Laboratory data

formula & method & unit cell \\
\hline
Tl2SiSe3 (triclinic) & experiment & a = 6.875 Å, b = 6.866 Å, c = 8.731 Å \\
Pu (Im-3m, ε, 763 K) & experiment & a = 3.636 Å \\
NH4H2PO4 (I-42d, 152 K) & experiment & a = 7.467 Å, c = 7.54 Å \\
YBaSrCu3O7 (ceramic, orthorhombic distorted perovskite, oxygen content 7-y, y not determined; sintered in air) & experiment & a = 3.817 Å, b = 3.88 Å, c = 11.638 Å \\
HoGeAl (DyGeAl type) & experiment & b = 10.4 Å \\
Mn3O4 (hausmannite, tetragonal) & experiment & a = 8.136 Å, c = 9.422 Å \\
LiInSe2 (orthorhombic wurtzite-type, dark red crystal, annealed in In2Se3 vapor) & experiment & a = 7.193 Å, b = 8.416 Å, c = 6.797 Å \\
Fe (α, 298 K) & experiment & a = 2.861 Å \\
La3Si2 (P4/mbm, U3Si2 type) & experiment & a = 7.87 Å, c = 4.5 Å \\
BiCuSeO (P4/nmm, ZrCuSiAs type) & experiment & a = 3.927 Å, c = 8.929 Å \\
Pd5Al3 (Rh5Ge3 type) & experiment & a = 10.41 Å, b = 5.35 Å, c = 4.028 Å \\
Mg12Nd (I4/mmm, β, tetragonal, precipitate in Mg alloy) & experiment & a = 10.3 Å, c = 5.9 Å \\
CaHPO4 (triclinic) & experiment & a = 6.91 Å, b = 6.66 Å, c = 7.02 Å \\
Nd2Pd3Ge5 (powder, U2Co3Si5 type, arc-melted sample) & experiment & a = 10.133 Å, b = 12.053 Å, c = 6.122 Å \\
Na2Te2O5(H2O)2 & experiment & a = 11.632 Å, b = 5.613 Å, c = 6.193 Å \\
CsClO4 (F-43m, H0_5, high-temperature cubic form, above 230 C) & experiment & a = 8 Å \\
KGaGeS4 (monoclinic, 115 K) & experiment & a = 6.853 Å, b = 15.956 Å, c = 7.108 Å \\
Ti (Im-3m, β, bcc, high-temperature phase, above 882 C) & experiment & a = 3.327 Å \\
TbOs4P12 (Im-3, filled skutterudite) & experiment & a = 8.063 Å \\
NaCa2Cu2(VO4)3 (Ia-3d, garnet) & experiment & a = 12.423 Å \\
Na2Ca9(SiO4)(PO4)4(SO4)F2 (hexagonal) & experiment & a = 9.39 Å, c = 6.89 Å \\
HoOCl (P4/nmm, PbFCl type) & experiment & a = 3.893 Å, c = 6.602 Å \\
K0.9Mo6O17 (P-3) & experiment & a = 5.538 Å, b = 5.538 Å, c = 13.656 Å \\
CaMn(OH)SiO4 (mozartite) & experiment & a = 7.228 Å, b = 8.704 Å, c = 5.842 Å \\